Laboratory data

By experiment, one obtains for FeAsS (arsenopyrite) a monoclinic angle β of 112.23 °.
By experiment, one obtains for CeAsO4 (gasparite) a monoclinic angle β of 104.69 °.
Measurements on Ba(BrO3)2(H2O) (monoclinic) yield a monoclinic angle β of 93.28 °.
Measurements on Sr2SiO4 (β, monoclinic, labelled high-temperature form) yield a monoclinic angle β of 92.64 °.
Measurements on Li2(UO2)3(SeO3)2O2(H2O)6 (P21/c setting) yield a monoclinic angle β of 98.834 °.
Measurements on Cs2ZnSn3S8 (α, monoclinic) yield a monoclinic angle β of 94.796 °.
By experiment, one obtains for CaMgUO2(CO3)3(H2O)12 (swartzite) a monoclinic angle β of 99.4 °.
By experiment, one obtains for Fe(OH)3 (monoclinic) a monoclinic angle β of 93.43 °.